[measured] Be (metal wire or fibre, along its axis): Young's modulus = 310 GPa
[measured] Al2O3 (whisker): Young's modulus = 380 GPa